Experimental results

GaAs ((100) face, GaAs on InAs(100), with InAs) by measurement -> size of the conduction band offset 0.9 eV
SiC (4H, 8 degree miscut substrate, with MgO) by measurement -> size of the conduction band offset 0.92 eV